formula	Young's modulus (measured) [GPa]
Au ((111) face, in-plane modulus of (111) plane, from elastic compliances)	81.6
CeIrIn5 (derived from measured elastic moduli, along c, 295 K)	109
Cu (soft (annealed) state)	130
Mg (hcp)	44.6
Dy	61
Si3N4	385
Sn (body-centred tetragonal)	55
Ag (polycrystal, coarse-grained)	82.7
Si3N4 (ceramic, hot-pressed)	302
Si (Fd-3m, diamond, direction-dependent, 298 K)	170
Al23O27N5 (ceramic)	315
Er	73
Cu0.706Zn0.294 (polycrystal, 70/30 brass by weight, 293 K)	100.6
Fe (120 K)	221.7
W (773 K)	390
W (along [111])	385
Si3N4 (average value, 298 K)	304
ZnSe (cubic)	67.2
BaAl2Si2O8 (ceramic, celsian)	100
Fe72.5Ga27.5 (Im-3m, A2, along [111])	265.21
VC (2173 K)	331
SiC (α)	483
Co0.5128Al0.4850 (Pm-3m, polycrystal, B2, 1303 K)	219
Ge (computed from single-crystal stiffnesses, along [111])	155.1
SiC (ceramic, β)	400
Ca5(PO4)3OH (powder, apatite, synthetic, isotropic compact, extrapolated from high pressure to full density)	117
AlCrTaTiZrC5 (film, nominal equimolar metals)	303
CdTe	37.3
Cu50Zr50 (amorphous, melt-spun metallic glass ribbon)	85
W (bcc, along [111])	384.6
Ge (diamond structure, along [110], 298 K)	137
Fe60Ni20B20 (amorphous, magnetically saturated, 298 K)	167